compound & method & unit cell \\
\hline
Ni(NH3)6Cl2 (Fm-3m) & experiment & a = 10.11 Å \\
Pu2Th (orthorhombic, tentative unit cell) & experiment & a = 9.82 Å, b = 8.164 Å, c = 6.681 Å \\
Ru (P63/mmc, hcp, 298 K) & experiment & a = 2.7 Å, c = 4.28 Å \\
Ag3AsS3 (R3c, proustite) & experiment & c = 8.652 Å \\
PtP2 (Pa-3, C2) & experiment & a = 5.695 Å \\
In2Bi & experiment & a = 5.496 Å, c = 6.579 Å \\
TiCl3 (δ) & experiment & a = 6.13 Å, c = 17.4 Å \\
ThP & experiment & a = 5.833 Å \\